{"formula": "H2O (ice I, hydrogen-bonded O-O distance, for O-O)", "source": "experimental", "bond length [Å]": 2.75}
{"formula": "MoAlP2O9 (P4/ncc, shortest of several Mo-O distances, for Mo-O)", "source": "experimental", "bond length [Å]": 1.65}
{"formula": "MgSiO3 (Pnma, perovskite, shortest octahedral Si-O distance, for Si-O)", "source": "experimental", "bond length [Å]": 1.78}
{"formula": "CoP3 (Im-3, skutterudite, longer side of pnicogen rectangle, for P-P)", "source": "experimental", "bond length [Å]": 2.34}
{"formula": "Rh (cF4, for Rh-Rh, 298 K)", "source": "experimental", "bond length [Å]": 2.689}
{"formula": "U (Cmcm, α, for U-U)", "source": "experimental", "bond length [Å]": 2.8}
{"formula": "Xe (Fm-3m, fcc, for Xe-Xe)", "source": "experimental", "bond length [Å]": 4.33}
{"formula": "Cr1.15Na0.34Se2 (rhombohedral, for Cr-Se)", "source": "experimental", "bond length [Å]": 2.48}
{"formula": "BaFe2P2 (I4/mmm, ThCr2Si2 type, for Fe-P)", "source": "experimental", "bond length [Å]": 2.26}
{"formula": "MnWO4 (P2/c, NiWO4 type, shortest of three distances, for W-O)", "source": "experimental", "bond length [Å]": 1.8}
{"formula": "Mn2O3 (bixbyite, M1 site, mean of six distances, for Mn-O)", "source": "experimental", "bond length [Å]": 1.993}
{"formula": "Cu(H2O)4TiF6(NH4F) (P4/n, longest of three inequivalent Ti-F distances, for Ti-F)", "source": "experimental", "bond length [Å]": 1.919}
{"formula": "Cs2O (for Cs-O)", "source": "experimental", "bond length [Å]": 2.86}
{"formula": "SiO2 (typical of tetrahedral silica polymorphs, not stishovite, for Si-O)", "source": "experimental", "bond length [Å]": 1.61}
{"formula": "Re (P63/mmc, hcp, for Re-Re)", "source": "experimental", "bond length [Å]": 2.755}
{"formula": "Ba2Ca(B3O6)2 (mean of bonds within B3O6 ring, for B-O)", "source": "experimental", "bond length [Å]": 1.4}
{"formula": "Cs2MoOS3 (Pnma, shorter of two Mo-S distances, for Mo-S)", "source": "experimental", "bond length [Å]": 2.176}
{"formula": "Mo3Sb7 (Im-3m, Ir3Ge7 type, shortest Sb-Sb contact, Sb2-Sb2 pair, for Sb-Sb)", "source": "experimental", "bond length [Å]": 2.91}
{"formula": "KICl4(H2O) (shortest of four unequal bonds in ICl4- ion, for I-Cl)", "source": "experimental", "bond length [Å]": 2.42}
{"formula": "FeI2 (P-3m1, CdI2 type, for Fe-I)", "source": "experimental", "bond length [Å]": 2.88}
{"formula": "ZnS (P63mc, wurtzite, to the one neighbour along the axis, for Zn-S, along c)", "source": "experimental", "bond length [Å]": 2.36}
{"formula": "SbCl3 (for Sb-Cl)", "source": "experimental", "bond length [Å]": 2.36}
{"formula": "Cs3H(SeO4)2 (mean, O half hydrogen donor and half acceptor, for Se-O)", "source": "experimental", "bond length [Å]": 1.698}
{"formula": "Ni2SiO4 (Fd-3m, gamma (spinel), mean of four bonds, tetrahedral Si site, for Si-O)", "source": "experimental", "bond length [Å]": 1.654}
{"formula": "Dy2O3 (Ia-3, Mn2O3 type, mean distance, six-coordinate metal, for Dy-O)", "source": "experimental", "bond length [Å]": 2.27}
{"formula": "Ga2SnTa5 (I4/mcm, W5Si3 type, for Ga-Ga)", "source": "experimental", "bond length [Å]": 2.5898}
{"formula": "KCl (NaCl type, for K-Cl)", "source": "experimental", "bond length [Å]": 3.15}
{"formula": "Sb2S3 (stibnite, shortest bond, second Sb site, for Sb-S)", "source": "experimental", "bond length [Å]": 2.46}
{"formula": "LiN3 (C2/m, within azide group, for N-N)", "source": "experimental", "bond length [Å]": 1.16}
{"formula": "RbHSeO4 (Se-OH, O is H donor and metal-coordinated, for Se-O)", "source": "experimental", "bond length [Å]": 1.716}
{"formula": "Cs2CuF6 (tetragonal, four shorter bonds of elongated CuF6 octahedron, for Cu-F)", "source": "experimental", "bond length [Å]": 1.75}
{"formula": "LiNi0.65Co0.15Mn0.2O2 (R-3m, Ni on Li 3b site, site average, for Ni-O)", "source": "experimental", "bond length [Å]": 2.1137}